BiCrO3 (C2/c, monoclinic C2/c, G-type) by measurement -> magnetic order antiferromagnetic
ErCo4B4 by measurement -> magnetic order antiferromagnetic
Fe2Ge (ε) by measurement -> magnetic order ferromagnetic
UCuAs2 (tetragonal) by measurement -> magnetic order ferromagnetic